Experimental results

formula, source, resistivity [μΩ cm]
"Ho (P63/mmc, hcp, 295 K)", measured, 76.9
NbB2 (hexagonal), measured, 12
W (1478 K), measured, 38.6
"V (Im-3m, bcc, 293 K)", measured, 19.6
"Nd (ideal, residual resistivity subtracted, 250 K)", measured, 53
"Th (approximate, 295 K)", measured, 15
"W (electrical conductivity, 298 K)", measured, 4.9
"Pb (electrical conductivity, 423 K)", measured, 31.59
Be (293 K), measured, 3.2
"Cu0.854Zn0.146 (polycrystal, 400 K)", measured, 5.44
W (3500 K), measured, 111.1
"Cu (soft, electrolytic, 293 K)", measured, 1.754
Tc (373 K), measured, 22.6
TaC, measured, 15
"Zn (near room temperature, 298 K)", measured, 5.916
"Th (α, 298 K)", measured, 15.7
"Mg (electrical conductivity, 293 K)", measured, 4.29
Fe (99.95 wt% Fe commercial ingot), measured, 10
"Ni (fcc, probably commercial, 293 K)", measured, 8.5
"Be (P63/mmc, hexagonal close-packed, 373 K)", measured, 6
"Cd (wrought metal, 293 K)", measured, 6.8
"Mn1.152Sb (P63/mmc, NiAs type, at the Curie temperature, 411 K)", measured, 233
Fe (293 K), measured, 8.93
"Al (defect contribution subtracted, 298 K)", measured, 2.74